Values from experiment

Yb (fcc, 298 K) was studied experimentally, and its heat capacity equals 6.14 cal/(mol K). CdTe (298 K) was studied experimentally, and its heat capacity equals 11.92 cal/(mol K). As measured, Cd (300 K) is found to have a heat capacity of 6.224 cal/(mol K). Al2O3 (R-3c, α, 298 K) was studied experimentally, and its heat capacity equals 18.871 cal/(mol K). As measured, NaClO3 (298 K) is found to have a heat capacity of 24 cal/(mol K). Cr2N (298 K) was studied experimentally, and its heat capacity equals 17.3 cal/(mol K). As measured, Ca3(PO4)2 (α (high-temperature form), 298 K) is found to have a heat capacity of 55.35 cal/(mol K). Na5P3O10 (form I, quenched, 298 K) was studied experimentally, and its heat capacity equals 78.16 cal/(mol K). As measured, NH4ClO4 (solid, 298 K) is found to have a heat capacity of 30.6 cal/(mol K). Li2O (298 K) was studied experimentally, and its heat capacity equals 13 cal/(mol K). As measured, K2SO4 (273 K) is found to have a heat capacity of 30.7 cal/(mol K). NbO (298 K) was studied experimentally, and its heat capacity equals 9.86 cal/(mol K).